Experimental results

| composition | unit cell, experimental |
|---|---|
| YbBiPd (F-43m, MgAgAs type) | a = 6.59 Å |
| Tb2GeSe5 (α, tetragonal) | a = 4.12 Å, c = 8.36 Å |
| Pa (body-centred tetragonal, 293 K) | a = 3.929 Å, c = 3.241 Å |
| CeRhGe3 (I4mm, BaNiSn3 type) | a = 4.398 Å |
| Na4P2O7(H2O)10 (monoclinic) | a = 16.81 Å, b = 6.97 Å |
| Mg14Nd2Y (β, fcc, precipitate in WE-series Mg alloy) | a = 22.23 Å |
| Tl2Ba2CuO6 | a = 3.86 Å, c = 23.24 Å |
| NH4CuTiF7(H2O)4 (P4/n) | a = 7.671 Å, c = 8.271 Å |
| ScOF (monoclinic, low-temperature phase) | a = 5.167 Å, b = 5.147 Å, c = 5.247 Å |
| Co0.7Ni0.3 (cubic binder phase, zero W and C content) | a = 3.541 Å |
| SiO2 (α-quartz, synthetic) | a = 4.913 Å, c = 5.405 Å |
| Li2O (Fm-3m, CaF2 type) | a = 4.63 Å |
| Nb5Ga13 (Nb5Ga13 type (oC36)) | a = 3.78 Å, b = 3.78 Å, c = 40.1 Å |
| ZrS (P4/nmm, tetragonal) | a = 3.55 Å, c = 6.31 Å |
| PrCl3(H2O)7 (triclinic) | a = 8.232 Å, b = 9.164 Å, c = 7.984 Å |
| K2CuF4 (orthorhombic) | a = 5.87 Å, b = 5.87 Å, c = 12.75 Å |